Some typical values of the bandgap are 9.4 eV for LiCl and 2.6 eV for CsBa₂SnS₄Cl.